Experimental results

In the laboratory, Se (red, monoclinic β) shows a density of 4.5 g/cm³.
In the laboratory, PbSnS2 (Pnma, teallite, measured on mineral) shows a density of 6.36 g/cm³.
In the laboratory, NpCl4 (I41/amd, ThCl4 type, body-centred tetragonal, X-ray density) shows a density of 4.92 g/cm³.
In the laboratory, Cu2S (I, hi-digenite, cubic, natural mineral, 738 K) shows a density of 5.632 g/cm³.
According to lab measurements, K3Co(CN)6 (monoclinic, 298 K) has a density of 1.91 g/cm³.
In the laboratory, Fe (ingot iron, 99.9+% purity) shows a density of 7.86 g/cm³.
In the laboratory, Cr (polycrystal, bcc, 293 K) shows a density of 7.14 g/cm³.
In the laboratory, Mg6Cr2(CO3)(OH)16(H2O)4 (stichtite, from X-ray cell) shows a density of 2.11 g/cm³.
According to lab measurements, NiSiF6(H2O)6 (trigonal) has a density of 2.134 g/cm³.
In the laboratory, TiCl4 (solid, 194 K) shows a density of 2.06 g/cm³.
In the laboratory, Cu (electrical copper, from specific gravity) shows a density of 8.89 g/cm³.
According to lab measurements, Pt0.9Ir0.1 (nominal 10 wt% Ir) has a density of 21.54 g/cm³.
In the laboratory, Hg3I2S2 (powder) shows a density of 6.76 g/cm³.
According to lab measurements, Te (P3121, hexagonal, X-ray density, 298 K) has a density of 6.2316 g/cm³.
In the laboratory, Y3Al5O12 (Ia-3d, garnet, Nd-doped laser crystal) shows a density of 4.56 g/cm³.
In the laboratory, MnDy4S7 (C2/m, monoclinic, Y5S7 type, directly measured density) shows a density of 5.81 g/cm³.
According to lab measurements, MnO2 (pyrolusite, from specific gravity) has a density of 4.8 g/cm³.
According to lab measurements, AlN (ceramic, theoretical full density) has a density of 3.255 g/cm³.
According to lab measurements, Al2O3 (α) has a density of 3.99 g/cm³.
In the laboratory, HgTlAs3S6 (simonite, calculated from the unit cell) shows a density of 5.036 g/cm³.
According to lab measurements, Ba7Ga8Sb8 (hexagonal, calculated from X-ray cell, 120 K) has a density of 5.96 g/cm³.
In the laboratory, Ge (FCC) shows a density of 5.324 g/cm³.
According to lab measurements, AgNO3 (given as specific gravity) has a density of 4.352 g/cm³.
In the laboratory, Si0.49Ge0.51 shows a density of 3.85 g/cm³.
According to lab measurements, MnNb3S6 (P6322) has a density of 4.78 g/cm³.
According to lab measurements, MnO2 (Pnma, ramsdellite, calculated from X-ray cell) has a density of 4.84 g/cm³.
According to lab measurements, SiO2 (quartz, 298 K) has a density of 2.648 g/cm³.
In the laboratory, KAlSi3O8 (C2/m, orthoclase) shows a density of 2.56 g/cm³.
In the laboratory, CaTiO3 (perovskite, orthorhombic) shows a density of 4.03 g/cm³.
In the laboratory, Nb (cubic) shows a density of 8.55 g/cm³.
According to lab measurements, MnZrF6 (Fm-3m, cubic, ordered ReO3 type) has a density of 3.177 g/cm³.
In the laboratory, (NH4)3UO2F5 (298 K) shows a density of 3.186 g/cm³.